Task: give the experimental result for Cu ((100) face).
Answer: work function 4.59 eV